Laboratory data

composition & method & refractive index \\
\hline
Mn3Al2(SiO4)3 (Ia-3d, at 589 nm, spessartine) & experiment & 1.8 \\
GaP (at 1150 nm, cubic (-43m)) & experiment & 3.1 \\